composition, source, bond length [Å]
"Ca3Cr2(SiO4)3 (uvarovite, average metal-oxygen distance, for Cr-O)", measured, 1.985
"Zr2(OH)2(SO4)3(H2O)4 (shorter of two Zr-O distances, for Zr-O)", measured, 2.19
"Lu (P63/mmc, hcp, for Lu-Lu)", measured, 3.46
"LiNbO3 (R3c, LiNbO3 type, for Li-O)", measured, 2.05
"KAgO (I-4, tetragonal, for Ag-O)", measured, 2.17
"DySb (Fm-3m, NaCl type (B1), for Dy-Sb)", measured, 3.07
"YBa2Cu3O7 (orthorhombic, Cu(1)-O(4) bond, for Cu-O)", measured, 1.9433
"(NH4)2TeCl6 (Fm-3m, K2PtCl6 type, uncorrected for thermal motion, for Te-Cl)", measured, 2.528
"Ba0.9K0.1BiO3 (Imma, powder, orthorhombic perovskite, Ibmm, longer of two Bi-O distances, for Bi-O, 300 K)", measured, 2.19
"La3.6Ba2.4Cu1.8O9.6 (P4/mbm, powder, for Cu-O)", measured, 1.86
"Se (rhombohedral Se6, mean value, for Se-Se)", measured, 2.356
"Ti2O3 (R-3c, corundum type, across shared octahedral face, for Ti-Ti, 296 K)", measured, 2.582
"V7S8 (P3221, eliopoulosite, mean for V6 site, natural sample with minor Ni, Fe, for V-S)", measured, 2.413
"CeSI (Pbca, α, orthorhombic, for Ce-S)", measured, 2.82
"TaF5 (C2/m, MoF5 type, monoclinic, terminal fluorine, for Ta-F)", measured, 1.77
"Mn2O3 (Pbca, orthorhombically distorted bixbyite, average around Mn(5) site, for Mn-O)", measured, 2.042